The energy gap of BaHgGeSe₄ is 2.49 eV.

The accepted value for the energy gap of PbGeS₃ is 2.57 eV.

Cadmium orthogermanate (Cd₂GeO₄) is a wide-gap material with an energy gap of 3.15 eV.

Another example is cadmium germanium diphosphide (CdGeP₂), with an energy gap of about 1.8 eV.